Reported measurements

TiC (cubic) | measured | microindentation hardness 28 GPa
TaC0.94 (Fm-3m, rock-salt) | measured | microindentation hardness 15.67 GPa
RhBe (cubic) | measured | microindentation hardness 13.7 GPa
Cu2HgSnSe4 (I-42m, stannite, 300 K) | measured | microindentation hardness 1.4 GPa